Values from experiment

Co2SiO4 (Imma, beta (modified spinel), mean, M1 octahedron, for Co-O) by measurement -> bond length 2.106 Å